Task: give the experimental result for NaI (Fm-3m, polycrystal, NaCl structure, Voigt-Reuss-Hill average of single-crystal constants, 298 K).
Answer: Young's modulus 21.85 GPa

Task: give the experimental result for Th (298 K).
Answer: Young's modulus 68.65 GPa